CaSO4(H2O)2 (gypsum, gypsum rock, specific gravity) by measurement -> density 2.3 g/cm³
SiC (ceramic, commercial armor ceramic) by measurement -> density 3.2 g/cm³
TaC (298 K) by measurement -> density 15 g/cm³
CaLu2Se4 (rhombohedral) by measurement -> density 6.1 g/cm³
Mg1.8Fe0.2SiO4 (Pnma, olivine, 600 K) by measurement -> density 3.3 g/cm³
Sn (β (white tin, tetragonal)) by measurement -> density 7.3 g/cm³
MoS2 (288 K) by measurement -> density 5.1 g/cm³
HgPo (Fm-3m, halite type) by measurement -> density 11 g/cm³
FeO (wustite) by measurement -> density 5.8 g/cm³
Ni (technically pure, 298 K) by measurement -> density 8.9 g/cm³
Cu0.706Zn0.294 (70% Cu, 30% Zn brass) by measurement -> density 8.5 g/cm³
Hg16Ni4.08Mg1.92(CO3)12(OH)12(H3O)8(H2O)3 (P63, szymanskiite) by measurement -> density 4.9 g/cm³
Si3N4 by measurement -> density 3.2 g/cm³
PbSO4 by measurement -> density 6.3 g/cm³
MgSiO3 (enstatite, 298 K) by measurement -> density 3.2 g/cm³
Pb5Bi18Se32 (monoclinic) by measurement -> density 7.8 g/cm³